Experimental results

## BaSO4 (at 589 nm, barytes, gamma minus alpha)
Measured results
birefringence: 0.012

## LiAlSi2O6 (spodumene, kunzite gem variety)
Measured results
birefringence: 0.015

## SiO2 (at 589 nm, α-quartz)
Measured results
birefringence: 0.0091

## Cs2Zn(SO4)2(H2O)6 (at 589 nm, monoclinic Tutton's salt)
Measured results
birefringence: 0.0071